formula, source, density [g/cm³]
"Cu (commercial soft copper, approximate value)", measured, 8.9
BaCO3 (witherite), measured, 4.2865
"Ag2PbBi4Se8 (litochlebite, monoclinic, X-ray density from cell)", measured, 7.9
PbCa3H6SO4(SiO4)3 (roeblingite), measured, 3.43
Gd2S3 (type A), measured, 6.16
W2N (cubic), measured, 17.7
"NiS (R3m, millerite)", measured, 5.5
"Ba2BiInS5 (Cmc21, X-ray density, 293 K)", measured, 5.118
"SiO2 (quartz, rounded specific gravity of mineral)", measured, 2.7
"Cu2GeS3 (α, tetragonal, experimental)", measured, 4.34
"Sr (fcc, 293 K)", measured, 2.54
"NaMg2CrSi3O10 (P-1, krinovite, calculated from X-ray cell)", measured, 3.44